Reported measurements

Researchers measured CePO4 (monazite) and found that its unit cell is a = 6.79 Å, b = 7.02 Å, c = 6.467 Å.
When Cu2SnS3 (monoclinic) is measured, the unit cell is a = 6.654 Å.
Researchers measured Dy4S3(Si2O7) (tetragonal) and found that its unit cell is a = 11.678 Å.
Researchers measured NbTe2 (monoclinic, distorted octahedral) and found that its unit cell is a = 19.39 Å, b = 3.64 Å, c = 9.375 Å.